Experiment gives GeSe0.65Te0.35 (cubic, 794 K) a unit cell of a = 5.823 Å.